Values from experiment

Researchers measured Sr2GeS4 (P21/m, monoclinic, to S(1), for Ge-S) and found that its bond length is 2.206 Å.
When Pd (polycrystal, for Pd-Pd) is measured, the bond length is 2.77 Å.
When Li2MoF6 (for Mo-F) is measured, the bond length is 1.936 Å.
When CaF2 (CaF2 type, for Ca-F) is measured, the bond length is 2.365 Å.
When Hf (P63/mmc, hcp, for Hf-Hf) is measured, the bond length is 3.16 Å.
Researchers measured MgZn2 (P63/mmc, MgZn2 type (C14), for Mg-Zn) and found that its bond length is 3.02 Å.
When Bi2Sr1.67CaCu2O8 (equatorial, in CuO2 layers, for Cu-O, 300 K) is measured, the bond length is 1.914 Å.
When Ca2ZnSi2O7 (P-421m, hardystonite, for Zn-O) is measured, the bond length is 1.94 Å.
Researchers measured CuF2 (shortest bonds of distorted octahedron, for Cu-F) and found that its bond length is 1.93 Å.
When Na8(AlGeO4)6Cl2 (sodalite, for Na-O) is measured, the bond length is 2.4 Å.
When AmO2 (CaF2 type, for Am-O) is measured, the bond length is 2.33 Å.
When NaAlSi2O6 (C2/c, jadeite, mean in SiO4 tetrahedron, for Si-O) is measured, the bond length is 1.623 Å.
When Re3I9 (P21/m, shorter of two Re-Re distances, for Re-Re) is measured, the bond length is 2.44 Å.
When K8Nb7P7O39 (P-1, shortest at K4 site, average structure of modulated phase, for K-O, 293 K) is measured, the bond length is 2.782 Å.
When CaFeSi2O6 (C2/c, hedenbergite, C-centered clinopyroxene, mean of 8, M2 site, for Ca-O) is measured, the bond length is 2.511 Å.
Researchers measured KAlSi3O8 (P-1, microcline, mean over T1(m) tetrahedron, for Si-O) and found that its bond length is 1.614 Å.
When NdTa7O19 (P-6c2, shorter of two Nd-O distances, for Nd-O) is measured, the bond length is 2.44 Å.
Researchers measured EuF2 (Fm-3m, fluorite, for Eu-F) and found that its bond length is 2.51 Å.
When SeO2 (bridging O, chain structure, for Se-O) is measured, the bond length is 1.78 Å.
Researchers measured MgSi2O4(OH)2 (mean over octahedral Si site, for Si-O, 298 K) and found that its bond length is 1.805 Å.
Researchers measured Fe83B17 (amorphous, for B-Fe) and found that its bond length is 2.27 Å.
Researchers measured Ca0.997Mg0.273Fe0.676Mn0.054(CO3)2 (R-3, ankerite, for Ca-O) and found that its bond length is 2.3716 Å.
Researchers measured Si2N2O (for Si-O) and found that its bond length is 1.623 Å.
Researchers measured Nb3Os (Pm-3n, A15, for Nb-Nb) and found that its bond length is 2.57 Å.